Fe3O4 (Fd-3m, polycrystal, spinel, doublet component of doublet plus singlet fit, above magnetic ordering temperature, for Fe, 900 K) | experimental | quadrupole splitting 0.29 mm/s
Cu0.5Co0.5Fe1.97Gd0.03O4 (powder, spinel, A site, magnetic sextet, for Fe, 298 K) | experimental | quadrupole splitting 0.0822 mm/s
Cr1.9Fe0.1O3 (R-3c, corundum, paramagnetic state, above Néel temperature, for Fe, 295 K) | experimental | quadrupole splitting 0.27 mm/s
Eu0.8Gd0.2FeO3 (for Fe, 298 K) | experimental | quadrupole splitting 0.06 mm/s